Laboratory data

As measured, PdTe1.02 (P63/mmc, NiAs type) is found to have a unit cell of a = 4.144 Å, c = 5.661 Å.
As measured, SnO (P4/nmm, B10 type) is found to have a unit cell of a = 3.81 Å, c = 4.82 Å.
As measured, Hg3TeI4 (cubic) is found to have a unit cell of a = 6.24 Å.
As measured, Al2(UO2)3(PO4)2(OH)6(H2O)10 (phuralumite, monoclinic) is found to have a unit cell of a = 13.87 Å.
As measured, AmI3 (R-3, BiI3 type) is found to have a unit cell of a = 7.42 Å, c = 20.55 Å.
Fe3SnC (perovskite-type) was studied experimentally, and its unit cell equals a = 3.85 Å.
Co(OH)1.5Cl0.5 (α, CdI2 type) was studied experimentally, and its unit cell equals c = 5.5 Å.
As measured, FeN (Fm-3m, γ‴, rock salt) is found to have a unit cell of a = 4.57 Å.
As measured, ZnO (P63mc, film, wurtzite, doped, 3% Ga/Zn in spray solution) is found to have a unit cell of a = 3.242 Å.
BaPo (Fm-3m, NaCl type, 298 K) was studied experimentally, and its unit cell equals a = 7.119 Å.
As measured, CoGaRhO4 (Fd-3m, spinel, quenched from 1273 K) is found to have a unit cell of a = 8.453 Å.
As measured, SrAl3(OH)6(PO4)(SO4) (R-3m, svanbergite) is found to have a unit cell of a = 6.992 Å, c = 16.567 Å.
NH4Cl0.3Br0.7 (solid) was studied experimentally, and its unit cell equals a = 4.009 Å.
CeLiGe2 (CaLiGe2 type) was studied experimentally, and its unit cell equals a = 7.815 Å, b = 3.965 Å, c = 10.748 Å.
As measured, KInF4 (orthorhombic) is found to have a unit cell of a = 7.93 Å, b = 7.76 Å, c = 12.57 Å.
As measured, TlHg3 (Pm-3m, L1_2) is found to have a unit cell of a = 4.66 Å.
CdP4 (monoclinic) was studied experimentally, and its unit cell equals a = 5.27 Å, b = 5.19 Å, c = 7.66 Å.
Pb0.9Mn0.1Se (Fm-3m, NaCl type, at solubility limit at 720 C) was studied experimentally, and its unit cell equals a = 6.092 Å.
BaCeO3 (perovskite, pseudocubic lattice parameter) was studied experimentally, and its unit cell equals a = 4.377 Å.
As measured, Cu2Tb2O5 (powder, orthorhombic indexing, axis b') is found to have a unit cell of b = 10.855 Å.
Rb2Pt3S4 (orthorhombic Cs2Pt3S4 type) was studied experimentally, and its unit cell equals a = 10.84 Å, b = 13.3 Å, c = 6.39 Å.
TaFeTe4 (α, after heating to 450 °C, coexisting with β phase) was studied experimentally, and its unit cell equals a = 12.444 Å.
PrPO4 (monoclinic) was studied experimentally, and its unit cell equals a = 6.741 Å, b = 6.961 Å, c = 6.416 Å.
As measured, Mg3Si4O10(OH)2 (talc) is found to have a unit cell of a = 5.26 Å, b = 9.1 Å, c = 18.81 Å.